Experimental results

Researchers measured Si (read from Arrhenius plot, for B, 1428 K) and found that its diffusion coefficient is 1.2e-12 cm²/s.
Researchers measured Zn0.164Cd0.085Ag0.751 (fcc, main ternary interdiffusion coefficient, Ag solvent-fixed frame, for Cd, 873 K) and found that its diffusion coefficient is 5.5e-10 cm²/s.
When Fe (α, for Fe, 1173 K) is measured, the diffusion coefficient is 4e-11 cm²/s.
Researchers measured CdTe (for P, 1123 K) and found that its diffusion coefficient is 2e-12 cm²/s.
When Ge (for Fe, 1073 K) is measured, the diffusion coefficient is 2.3e-07 cm²/s.
When Al2O3 (amorphous, implantation-amorphised layer, 6e16 Zn/cm2, estimated from FWHM increase, for Zn, 1173 K) is measured, the diffusion coefficient is 5.3e-15 cm²/s.
Researchers measured Cu (polycrystal, for Cu, 1167 K) and found that its diffusion coefficient is 2.71e-10 cm²/s.
When SiO2 (amorphous, film, thermally grown oxide, for Ga, 1173 K) is measured, the diffusion coefficient is 1.3e-13 cm²/s.
When Fe (α, for C, 1073 K) is measured, the diffusion coefficient is 1.6e-06 cm²/s.
When Fe (α, for Fe, 1073 K) is measured, the diffusion coefficient is 3e-12 cm²/s.
When Cr8.8Ni40Co51 (ternary interdiffusion, main coefficient, Co as solvent, solvent-fixed frame, for Cr, 1573 K) is measured, the diffusion coefficient is 1.09e-09 cm²/s.
When WO3 (amorphous, film, proton insertion, anodic oxide film on W, possibly hydrated, for H, 298 K) is measured, the diffusion coefficient is 5e-08 cm²/s.